PbZrO3 (Pm-3m, cubic perovskite, paraelectric phase, 151 K above Tc, slightly clamped) was studied experimentally, and its elastic constant C11 equals 212 GPa.
V2O3 (trigonal, 293 K) was studied experimentally, and its elastic constant C11 equals 216 GPa.
SiO2 (amorphous, fused silica, adiabatic, 298 K) was studied experimentally, and its elastic constant C11 equals 78.4 GPa.
GaAs (F-43m, zincblende, 77 K) was studied experimentally, and its elastic constant C11 equals 122.1 GPa.
As measured, Sc (P63/mmc, α, hexagonal close-packed, adiabatic, 293 K) is found to have an elastic constant C11 of 99.3 GPa.
Mg1.8Fe0.2SiO4 (Fd-3m, ringwoodite, hydrous, about 1 wt% H2O, 298 K) was studied experimentally, and its elastic constant C11 equals 298 GPa.
Si (diamond) was studied experimentally, and its elastic constant C11 equals 167 GPa.
As measured, Mg (P63/mmc, hcp) is found to have an elastic constant C11 of 60 GPa.
GaSb (adiabatic, 298 K) was studied experimentally, and its elastic constant C11 equals 88.5 GPa.
NaCl was studied experimentally, and its elastic constant C11 equals 48 GPa.
As measured, Al (adiabatic, 298 K) is found to have an elastic constant C11 of 106.8 GPa.
As measured, CsFe(SO4)2(H2O)12 (alum) is found to have an elastic constant C11 of 30.38 GPa.
As measured, Ni (Fm-3m, fcc) is found to have an elastic constant C11 of 244 GPa.
Bi12SiO20 (I23, cubic) was studied experimentally, and its elastic constant C11 equals 128 GPa.
Mg2SiO4 (forsterite, adiabatic) was studied experimentally, and its elastic constant C11 equals 329 GPa.
Ni (298 K) was studied experimentally, and its elastic constant C11 equals 248 GPa.
GaAs (F-43m, zincblende, recommended value, 77 K) was studied experimentally, and its elastic constant C11 equals 122.1 GPa.
As measured, NbSe2 is found to have an elastic constant C11 of 106 GPa.
ZnS (hexagonal, 298 K) was studied experimentally, and its elastic constant C11 equals 120.4 GPa.
RbI (300 K) was studied experimentally, and its elastic constant C11 equals 25.56 GPa.
As measured, MoS2 is found to have an elastic constant C11 of 238 GPa.
ZnS (cubic, 302 K) was studied experimentally, and its elastic constant C11 equals 97.6 GPa.
HgSe (F-43m, zinc blende, 292 K) was studied experimentally, and its elastic constant C11 equals 62.2 GPa.
SrTiO3 (293 K) was studied experimentally, and its elastic constant C11 equals 318.1 GPa.
Na1.87Mg1.18Si4.94O12 (majorite garnet, 298 K) was studied experimentally, and its elastic constant C11 equals 329 GPa.
As measured, Al (adiabatic, 298 K) is found to have an elastic constant C11 of 107.43 GPa.
As measured, ZnO (hexagonal, constant electric field) is found to have an elastic constant C11 of 209.7 GPa.
As measured, BaTiO3 (perovskite, ferroelectric, constant electric field, 298 K) is found to have an elastic constant C11 of 211 GPa.
As measured, Ir (Fm-3m, fcc, 298 K) is found to have an elastic constant C11 of 580 GPa.
As measured, MgO (cubic, 298 K) is found to have an elastic constant C11 of 297.8 GPa.
Hg3In2Te6 (P-43m, 77 K) was studied experimentally, and its elastic constant C11 equals 43.3 GPa.
H2O (ice I, value at 0 C of polynomial fit to measured data, 273 K) was studied experimentally, and its elastic constant C11 equals 12.904 GPa.